Experiments find that Ca3SiO5 (alite M3) has a unit cell of a = 33.11 Å, b = 7.04 Å, c = 18.52 Å. Experiment gives Ti0.511Ni0.485Dy0.004 (B19' martensite, matrix phase of solution-treated 10 at.% Dy alloy, EDS composition, 298 K) a unit cell of a = 2.9 Å, b = 4.12 Å, c = 4.66 Å.